Values from experiment

Researchers measured Au (film, at 600 nm, freshly evaporated) and found that its reflectance is 92 %.
When As (R-3m, at 580 nm, native arsenic, A7 rhombohedral, R2, higher of two polarised values) is measured, the reflectance is 53 %.
Researchers measured Cu5Te3 (at 400 nm, weissite, R2, higher of the bireflectance pair) and found that its reflectance is 42 %.
Researchers measured Fe (at 9000 nm) and found that its reflectance is 94 %.
When Al2O3 (at 15000 nm, sapphire) is measured, the reflectance is 88 %.
When Mg0.9Fe0.1TiO3 (at 480 nm, geikielite, natural solid solution, 29.4 wt% MgO, in the basal plane) is measured, the reflectance is 15 %.
Researchers measured FeAsS (at 700 nm, arsenopyrite, along b) and found that its reflectance is 52 %.
Researchers measured Pd2SnCu (Pmmm, at 580 nm, cabriite, R1, polarised, natural mineral) and found that its reflectance is 47 %.
When Mn (at 1937 nm) is measured, the reflectance is 74 %.
When Pb9As4S15 (at 600 nm, gratonite, mean over grains, unpolarised, in air) is measured, the reflectance is 37 %.
Researchers measured Ni (film, at 385 nm, electrolytically deposited) and found that its reflectance is 50 %.
Researchers measured Ag (at 700 nm) and found that its reflectance is 96 %.
When W (at 2500 nm, polished, near-normal incidence (10 deg), in vacuum, 293 K) is measured, the reflectance is 94 %.
When As2S3 (P21/c, at 580 nm, orpiment, R2, higher polarised reflectance) is measured, the reflectance is 26 %.
When Pb3As4S9 (P-1, at 400 nm, baumhauerite, R2, polarised, anisotropic section) is measured, the reflectance is 44 %.
Researchers measured V7S8 (P3221, at 400 nm, eliopoulosite, extraordinary ray Re' of polished grain, not exactly along c; natural mineral with minor Ni, Fe, Co, Mo) and found that its reflectance is 33 %.
When Ag (film, at 8000 nm, evaporated) is measured, the reflectance is 99 %.
Researchers measured Au (film, at 800 nm, freshly evaporated mirror coating) and found that its reflectance is 98 %.
Researchers measured CuFe2S3 (Pnma, at 640 nm, cubanite, R2, polished section) and found that its reflectance is 43 %.
Researchers measured Au (film, at 650 nm, freshly evaporated mirror coating, 293 K) and found that its reflectance is 92 %.
When Rh (polycrystal, at 365 nm, fcc, polished) is measured, the reflectance is 75 %.
When Cu2S (chalcocite, visible light) is measured, the reflectance is 32 %.
Researchers measured Pd8As3 (at 470 nm, stillwaterite, R1, polished section) and found that its reflectance is 52 %.
When Pd (film, at 292 nm) is measured, the reflectance is 51 %.
When Ag2ZnSnS4 (at 580 nm, pirquitasite, R2, natural Fe-bearing grain) is measured, the reflectance is 23 %.
When Au (at 700 nm, native gold) is measured, the reflectance is 91 %.
When Cr (at 589 nm) is measured, the reflectance is 69 %.
Researchers measured Pt (film, at 10000 nm, freshly evaporated opaque film) and found that its reflectance is 96 %.
Researchers measured Pb19Sb13S35Cl7 (at 580 nm, ardaite, R1, polarised, natural mineral) and found that its reflectance is 32 %.
Researchers measured Cu (at 200 nm, electrolytically polished or vacuum-deposited surface, 298 K) and found that its reflectance is 28 %.
Researchers measured Cu2O (Pn-3m, at 625 nm, cuprite, natural mineral, polished section, mean value) and found that its reflectance is 24 %.
When Au (film, at 220 nm) is measured, the reflectance is 28 %.